Q: What superconducting temperature has been measured for B4Ru4Y (I41/acd, tI72 (B4LuRu4 type))?
A: 1.4 K.

Task: give the experimental result for Cr (film, ion-beam sputtered with Kr, gas incorporated).
Answer: superconducting temperature 0.9 K

Q: What superconducting temperature has been measured for Mo (bulk, crystalline)?
A: 0.915 K.

Task: give the experimental result for Nb3Ga (Pm-3n, A15, quenched from high temperature).
Answer: superconducting temperature 20.7 K